[measured] NiO (at low temperatures): magnetic order = antiferromagnetic
[measured] CePdAl (P-62m, powder, ZrNiAl type, partially ordered, one third of Ce moments disordered): magnetic order = antiferromagnetic
[measured] La0.5Ca0.5MnO3 (polycrystal, perovskite, charge/orbital-ordered state, zero field): magnetic order = antiferromagnetic
[measured] Fe3Al (cubic): magnetic order = ferromagnetic
[measured] NiS (P63/mmc, β, low-temperature insulating phase): magnetic order = antiferromagnetic
[measured] PuBe13 (Fm-3c, NaZn13 type): magnetic order = antiferromagnetic
[measured] Sr0.73CuO2 (polycrystal): magnetic order = antiferromagnetic
[measured] SmFeO3 (orthoferrite, canted, weak ferromagnet, 298 K): magnetic order = antiferromagnetic
[measured] BaFe2O4 (orthorhombic): magnetic order = antiferromagnetic
[measured] La2MnVO6 (Pnma): magnetic order = ferrimagnetic
[measured] UAs0.85S0.15 (Fm-3m, rock-salt): magnetic order = antiferromagnetic
[measured] KFeF4: magnetic order = antiferromagnetic